Measured properties

- KCrF3 (I4/mcm, tetragonal distorted perovskite): unit cell (experimental) a = 6.036 Å, c = 8.01 Å
- Zr (P63/mmc, α, hcp): unit cell (experimental) a = 3.222 Å, c = 5.147 Å
- ZrBi2 (orthorhombic): unit cell (experimental) a = 15.49 Å, b = 10.18 Å, c = 3.97 Å
- KMgV5O14(H2O)8 (hummerite): unit cell (experimental) a = 10.81 Å, b = 11.01 Å, c = 8.85 Å
- Sr2HoSbO6 (tetragonal): unit cell (experimental) a = 8.239 Å, c = 8.218 Å
- Ti0.5Al0.5N (Fm-3m, cubic): unit cell (experimental) a = 4.19 Å
- Ce2(SO4)3(H2O)5 (monoclinic): unit cell (experimental) a = 15.764 Å, b = 9.635 Å, c = 10.372 Å
- Ni3Sn4 (Ni3Sn4 type): unit cell (experimental) b = 4.072 Å
- YTaO4 (powder, M'): unit cell (experimental) a = 5.296 Å, b = 5.445 Å, c = 5.109 Å
- Tl2Ba1.6Sr0.4Ca2Cu3O10 (polycrystal, 2223, tetragonal, pyrolyzed filament, nominal composition, oxygen content not determined): unit cell (experimental) a = 3.85 Å, c = 35.61 Å
- Pr2Co7B3 (P6/mmm, 350 K): unit cell (experimental) a = 5.156 Å, c = 12.766 Å
- CaMn4Si5O14(OH)2(H2O) (santaclaraite, B-centred triclinic cell): unit cell (experimental) a = 15.633 Å, b = 7.603 Å, c = 12.003 Å
- Al80Pd10Os10 (decagonal quasicrystal, period along tenfold axis, rounded, along c): unit cell (experimental) c = 16 Å
- HfCuGe (orthorhombic, Pbnm setting): unit cell (experimental) a = 7.377 Å, b = 6.479 Å, c = 3.956 Å
- Na2B4O5(OH)4(H2O)8 (borax): unit cell (experimental) a = 11.879 Å, b = 10.644 Å, c = 12.201 Å
- Na8Eu2(Si2Te6)2: unit cell (experimental) a = 7.647 Å
- Cu26Nb2Ge6S32 (ceramic, cubic, hot-pressed at 750 C): unit cell (experimental) a = 10.687 Å
- Nd0.556Mg0.67Al10.33O17 (β''-Al2O3): unit cell (experimental) a = 5.628 Å, c = 33.259 Å
- Pr (P63/mmc, hcp, 298 K): unit cell (experimental) a = 3.65 Å
- BaFe12O19 (P63/mmc, powder, magnetoplumbite, 298 K): unit cell (experimental) a = 5.89 Å, c = 23.215 Å
- Lu2SiO5 (monoclinic, unique axis c setting): unit cell (experimental) a = 14.34 Å, b = 10.31 Å, c = 6.69 Å
- Co(NH3)6SO4Br (J1_1 (K2PtCl6 type)): unit cell (experimental) a = 10.53 Å
- Be (α, hexagonal, 293 K): unit cell (experimental) a = 2.286 Å, c = 3.584 Å
- SiC (51R(2)): unit cell (experimental) a = 3.079 Å, c = 128.437 Å
- ZnF2(H2O)4 (P21ab setting): unit cell (experimental) a = 7.544 Å, b = 12.641 Å, c = 5.292 Å
- YRh2 (Fd-3m, C15 (MgCu2 type)): unit cell (experimental) a = 7.489 Å
- K11Cu32Sn12S48(H2O)4 (cubic): unit cell (experimental) a = 18.056 Å
- Ag2Te (cubic, high temperature modification): unit cell (experimental) a = 6.6 Å
- Co2MnAl (Heusler): unit cell (experimental) a = 5.749 Å
- TiU2 (P6/mmm, AlB2 type): unit cell (experimental) c = 2.844 Å
- InSnCo3S2 (rhombohedral): unit cell (experimental) c = 13.505 Å
- Cs3W2Cl9 (hexagonal, K3W2Cl9-related): unit cell (experimental) a = 7.41 Å, c = 17.08 Å